Reported measurements

## Sn (white tin, tetragonal, 298 K)
Measured results
density: 7.31 g/cm³

## LaC2 (Fm-3m, β, cubic)
Measured results
density: 5 g/cm³

## Nb2Al
Measured results
density: 6.895 g/cm³

## B4C (99% 10B enriched)
Measured results
density: 2.38 g/cm³

## Pu (α, monoclinic, X-ray density for Pu atomic weight 244, 298 K)
Measured results
density: 20.262 g/cm³

## Sn
Measured results
density: 7.1 g/cm³

## KMnBr3 (Pnma, powder, NH4CdCl3 type)
Measured results
density: 3.87 g/cm³

## N2 (solid)
Measured results
density: 0.96 g/cm³

## Be (fiber)
Measured results
density: 1.83 g/cm³

## RbClO3 (hexagonal)
Measured results
density: 3.19 g/cm³

## Fe0.764Al0.236 (nominal 13% Al by weight)
Measured results
density: 6.7 g/cm³

## MgSO4(H2O)1 (kieserite, calculated from X-ray cell)
Measured results
density: 2.571 g/cm³

## Al3(OH)4(H2O)3(PO4)(PO3OH)(H2O) (afmite, triclinic, calculated from X-ray cell)
Measured results
density: 2.394 g/cm³

## Te (hexagonal, 298 K)
Measured results
density: 6.231 g/cm³

## Na6Si2Se8 (monoclinic, calculated from lattice parameters)
Measured results
density: 3.26 g/cm³

## Y (hexagonal, 293 K)
Measured results
density: 4.48 g/cm³